Measured properties

As measured, ZnO (nominal ZnOx contact layer) is found to have a band gap of 3.2 eV.